Measured properties

- BaFe12O19 (ceramic, M-type hexaferrite, sintered at 920 C with 3 wt% Bi2O3, about 4-7% porosity, fields to 15 kOe, 298 K): saturation magnetisation (measured) 0.32413 T